Experimental results

composition	Néel temperature (measured) [K]
KMnCl3(H2O)2	2.74
FeO (Fm-3m, NaCl type)	190
DyCoSn	10
MgCr2O4 (approximate)	10
Fe0.76Ni0.24 (Fm-3m, fcc (γ), mechanically alloyed, approximate)	40
YbCuGe (hexagonal)	4.2
UP0.75Se0.25 (approximate value)	100
NiO (rocksalt)	523
Nd0.5Sr0.5MnO3	150
MnF2 (P42/mnm, rutile)	67
MnWO4	13.5
Na3Cu3Ge4O12 (P-1, long-range order, susceptibility drops sharply)	2
Y0.94Ca0.06Ba2Cu3O6.02 (polycrystal, approximate; Cu spins, 3D order)	170
Ba3LiIr2O9 (hexagonal perovskite)	75
Nd0.031Sm0.469Sr0.5MnO3 (perovskite, charge-ordered antiferromagnetic state)	113
Cr0.9065Fe0.0935	181